Experimental results

compound & method & melting point [°C] \\
\hline
V3B2 (approximate) & experiment & 1900 \\
W2B5 (P63/mmc, D8h, approximate) & experiment & 2300 \\
YCa4O(BO3)3 & experiment & 1510 \\
GdAlO3 & experiment & 1940 \\
Li2WO4 & experiment & 738 \\
Si(NCO)4 (isocyanate) & experiment & 26 \\
SO2 & experiment & -75 \\
GdF3 & experiment & 1230 \\
CaCO3 (under CO2 pressure above the decomposition pressure) & experiment & 1290 \\
RbAg4I5 (incongruent) & experiment & 228 \\
NiZn8 (incongruent) & experiment & 490 \\
Nb2C (incongruent) & experiment & 3040 \\
Br2Sb3F16 & experiment & 69 \\
TaCl5 & experiment & 217 \\
Y4Si3O12 & experiment & 1950 \\
Nb (cubic) & experiment & 2480 \\